When Ba7.83Eu0.03Ga15.83Sn30.31 (I-43m, 6.6e+19 carriers per cm³, type-VIII clathrate, p-type, Ga flux, Hall, 300 K) is measured, the hole mobility is 13 cm²/(V s). Researchers measured SiC (F-43m, 3C (zincblende), 298 K) and found that its hole mobility is 70 cm²/(V s). When InP (F-43m, 1e+17 carriers per cm³, zincblende, 77 K) is measured, the hole mobility is 600 cm²/(V s). Researchers measured CrSi2 (p-type, 300 K) and found that its hole mobility is 15 cm²/(V s). When C (Fd-3m, diamond, synthetic, boron-doped, NA-ND 1.3e16 cm-3, 300 K) is measured, the hole mobility is 800 cm²/(V s). Researchers measured C (Fd-3m, film, 2e+20 carriers per cm³, diamond, B-doped polycrystalline CVD film, Hall) and found that its hole mobility is 0.28 cm²/(V s). Researchers measured AlAs0.08Sb0.92 (film, 3.6e+17 carriers per cm³, p-type, Be-doped, MBE, Hall, 300 K) and found that its hole mobility is 140 cm²/(V s). When CsSnI3 (γ (orthorhombic), p-type, 298 K) is measured, the hole mobility is 585 cm²/(V s). When CoSb3 (3e+18 carriers per cm³, skutterudite, p-type, approximate value, 298 K) is measured, the hole mobility is 2300 cm²/(V s). When GaAs (film, 3.3e+15 carriers per cm³, p-type, not intentionally doped, Hall, 77 K) is measured, the hole mobility is 3300 cm²/(V s). When CoSb3 (Im-3, 3.6e+18 carriers per cm³, skutterudite, p-type, 298 K) is measured, the hole mobility is 2060 cm²/(V s). When GeSe (orthorhombic, 300 K) is measured, the hole mobility is 100 cm²/(V s). Researchers measured SiC (F-43m, 3C, 298 K) and found that its hole mobility is 40 cm²/(V s). When SiC (P63mc, 6H) is measured, the hole mobility is 75 cm²/(V s). Researchers measured Ge (pure, 298 K) and found that its hole mobility is 1800 cm²/(V s). Researchers measured InSe and found that its hole mobility is 5 cm²/(V s). Researchers measured ZnSe (6e+17 carriers per cm³, p-type layer, Na-implanted and annealed, highest value observed, Hall) and found that its hole mobility is 7 cm²/(V s). When GeS (orthorhombic, 300 K) is measured, the hole mobility is 70 cm²/(V s). When ZnSe (low carrier density, Hall, 300 K) is measured, the hole mobility is 30 cm²/(V s). Researchers measured Si (3.5e+14 carriers per cm³, p-type, B-doped, Hall, 298 K) and found that its hole mobility is 377 cm²/(V s). Researchers measured Mg2Sn (Hall, 273 K) and found that its hole mobility is 200 cm²/(V s). Researchers measured Ge (intrinsic lattice mobility, 298 K) and found that its hole mobility is 1900 cm²/(V s). Researchers measured GaSb (F-43m, zincblende) and found that its hole mobility is 700 cm²/(V s). When Ge (highest-quality undoped, 300 K) is measured, the hole mobility is 1900 cm²/(V s). When Ga2Te3 (α, p-type, 300 K) is measured, the hole mobility is 50 cm²/(V s). When I (orthorhombic, along b, drift, 298 K) is measured, the hole mobility is 0.72 cm²/(V s). When Cu2GeSe3 (1.5e+17 carriers per cm³, 298 K) is measured, the hole mobility is 238 cm²/(V s). When GaSb (film, 1.8e+16 carriers per cm³, undoped epilayer, highest value obtained, Hall, 77 K) is measured, the hole mobility is 1450 cm²/(V s). When GaAs (film, 1.2e+19 carriers per cm³, p-type, MLE grown at 700 C, no illumination, Hall) is measured, the hole mobility is 68 cm²/(V s). Researchers measured Cu2O (film, p-type, pulsed laser deposited, Hall) and found that its hole mobility is 90 cm²/(V s). Researchers measured Si (Fd-3m, diamond, varies with doping density, 300 K) and found that its hole mobility is 420 cm²/(V s). Researchers measured Si (Fd-3m, diamond, near-intrinsic, drift, 77 K) and found that its hole mobility is 11000 cm²/(V s).